Experimental results

As measured, SnTe (approximate) is found to have a Debye temperature of 130 K.
Cu0.923Zn0.077 (polycrystal, α, diffraction) was studied experimentally, and its Debye temperature equals 291 K.